Laboratory data

- TaC (Fm-3m, NaCl type): microindentation hardness (experimental) 21 GPa